Laboratory data

Task: give the experimental result for ErAl1.97Ni0.03.
Answer: Curie temperature 22 K

Task: give the experimental result for RuSr2GdCu2O8 (1212 triple perovskite).
Answer: Curie temperature 133 K

Task: give the experimental result for Ce3Al11 (La3Al11 type, further magnetic transition at 3.2 K).
Answer: Curie temperature 6.2 K

Task: give the experimental result for La0.7Sr0.3MnO3 (film, perovskite, approximate).
Answer: Curie temperature 350 K

Task: give the experimental result for Co2MnSn (Fm-3m, Heusler).
Answer: Curie temperature 811 K

Q: What Curie temperature has been measured for Y3Fe4AlO12?
A: 430 K.

Q: What Curie temperature has been measured for Mn3ZnC (cubic)?
A: 380 K.

Task: give the experimental result for ErFe0.925Co0.925V0.15H3.6 (from Arrott plots, metamagnetic transition).
Answer: Curie temperature 25 K